- S (native sulphur): melting point (measured) 115 °C
- Hf: melting point (measured) 2205 °C
- SbI3 (crystals deposited from carbon disulphide solution): melting point (measured) 165 °C
- LaI3 (Cmcm, PuBr3 type, printed as 778-779): melting point (measured) 778 °C